{"formula": "Pa (body-centred tetragonal, 298 K)", "source": "measured", "linear thermal expansion coefficient [10⁻⁶/K]": 9.7}
{"formula": "KI (293 K)", "source": "measured", "linear thermal expansion coefficient [10⁻⁶/K]": 40.8}
{"formula": "MgO (323.5 K)", "source": "measured", "linear thermal expansion coefficient [10⁻⁶/K]": 11.28}
{"formula": "Mn (γ, 200 K)", "source": "measured", "linear thermal expansion coefficient [10⁻⁶/K]": 12.3}
{"formula": "NiAl (mean up to 1000 C)", "source": "measured", "linear thermal expansion coefficient [10⁻⁶/K]": 15.3}
{"formula": "Al2O3 (R-3c, α (corundum), along c, 273 to 1400 K)", "source": "measured", "linear thermal expansion coefficient [10⁻⁶/K]": 8.84}
{"formula": "B4C", "source": "measured", "linear thermal expansion coefficient [10⁻⁶/K]": 3.38}
{"formula": "BeO (ceramic, 773 K)", "source": "measured", "linear thermal expansion coefficient [10⁻⁶/K]": 7.6}
{"formula": "SiC (cubic, whisker)", "source": "measured", "linear thermal expansion coefficient [10⁻⁶/K]": 4}
{"formula": "KAl2(Si3AlO10)(OH)2 (muscovite, Cartesian tensor component alpha22, along b, 298 to 973 K)", "source": "measured", "linear thermal expansion coefficient [10⁻⁶/K]": 11.8}
{"formula": "AgCl (293 to 333 K)", "source": "measured", "linear thermal expansion coefficient [10⁻⁶/K]": 30}
{"formula": "Er (close packed hexagonal, 298 to 1273 K)", "source": "measured", "linear thermal expansion coefficient [10⁻⁶/K]": 12.8}
{"formula": "Al (fcc, 293 to 473 K)", "source": "measured", "linear thermal expansion coefficient [10⁻⁶/K]": 24.56}
{"formula": "GaPO4 (α-quartz type, along a)", "source": "measured", "linear thermal expansion coefficient [10⁻⁶/K]": 17.9}
{"formula": "SiC (ceramic, hot-pressed, typical commercial, 293 to 1273 K)", "source": "measured", "linear thermal expansion coefficient [10⁻⁶/K]": 4.55}
{"formula": "Cr0.83Fe0.17 (film, electrodeposited, 18% Fe taken as weight percent, 293 to 1073 K)", "source": "measured", "linear thermal expansion coefficient [10⁻⁶/K]": 10.4}